Laboratory data

BaF2 (Fm-3m, fluorite, to alpha-PbCl2 structure) by measurement -> transition pressure 20 kbar